formula & method & unit cell \\
\hline
Zn8S2Be6Si6O24 (P-43n, genthelvite) & experiment & a = 8.12 Å \\
Cu2SiS3 (orthorhombic, high-temperature modification) & experiment & a = 10.981 Å \\
NbO (Pm-3m) & experiment & a = 4.211 Å \\
Cu0.9Si0.025Ge0.075 (Fm-3m, fcc α solid solution) & experiment & a = 3.642 Å \\
Zn3Pb3TeP2O14 (kuksite, trigonal) & experiment & a = 8.392 Å, c = 5.204 Å \\
Sm2O3 (Ia-3, cubic C-type (bixbyite)) & experiment & a = 10.92 Å \\
CaMg(UO2)(CO3)3(H2O)12 (swartzite) & experiment & a = 11.08 Å, b = 14.634 Å, c = 6.439 Å \\
PtZr (oC8) & experiment & a = 3.409 Å, b = 10.315 Å, c = 4.277 Å \\
SmFeNi3B (P6/mmm, CeCo4B type, 298 K) & experiment & a = 5.04 Å \\
TbB4 (P4/mbm, UB4 type) & experiment & a = 7.122 Å, c = 4.032 Å \\
ZrO2 (baddeleyite) & experiment & a = 5.145 Å, b = 5.207 Å, c = 5.311 Å \\
Ba2Ti9O20 (triclinic) & experiment & a = 7.47 Å, b = 14.081 Å, c = 14.344 Å \\
W2C (film, f.c.c., layer from tungsten carbonyl decomposition) & experiment & a = 4.16 Å \\
CuAl4(AsO4)2(OH)8(H2O)4 (ceruleite, monoclinic) & experiment & a = 7.2 Å, b = 11.345 Å, c = 9.856 Å \\
Tb3Ni11Ge4 (P63/mmc, Sc3Ni11Si4 type) & experiment & a = 8.321 Å, c = 8.832 Å \\
Co (P63/mmc, hcp, 298 K) & experiment & a = 2.51 Å, c = 4.09 Å \\
P3N3Cl4Br2 & experiment & a = 14.27 Å, b = 6.34 Å, c = 13.02 Å \\
NH4H2PO4 (tetragonal, point group -42m) & experiment & a = 7.51 Å \\
Zn (hexagonal) & experiment & a = 2.7 Å, c = 5 Å \\
AuCd3 (D0_21) & experiment & a = 8.147 Å, c = 8.511 Å \\
PtGe2 (C18) & experiment & a = 6.185 Å, b = 5.767 Å, c = 2.908 Å \\
Dy (P63/mmc, hcp) & experiment & a = 3.578 Å, c = 5.648 Å \\
NiS (P63/mmc, NiAs type, composition may deviate from nominal) & experiment & a = 3.44 Å, c = 5.34 Å \\
NaSmGeO4 (A type, orthorhombic, Pbn2_1 setting) & experiment & a = 5.27 Å, b = 11.7 Å, c = 6.5 Å \\
CrSb2 (marcasite type) & experiment & a = 3.27 Å, b = 6.02 Å, c = 6.86 Å \\
BaPd2P2 (P4/mmm, powder, CeMg2Si2 type) & experiment & a = 4.256 Å, c = 5.647 Å \\
BaV3(PO4)2(OH)5(H2O) (R-3m, springcreekite) & experiment & a = 7.258 Å, c = 17.361 Å \\
Ca10(SiO4)0.66(PO4)4.68(SO4)0.66Cl2 (powder, hexagonal) & experiment & a = 9.626 Å, c = 6.789 Å \\
Sm2Si3O3N4 (P-421m) & experiment & a = 7.69 Å, c = 4.99 Å \\
PrMg3 (BiF3 type (D03)) & experiment & a = 7.388 Å \\
EuCl3(H2O)6 (298 K) & experiment & a = 9.68 Å \\
FeB (B27, Pbnm setting) & experiment & a = 4.053 Å, b = 5.495 Å, c = 2.946 Å \\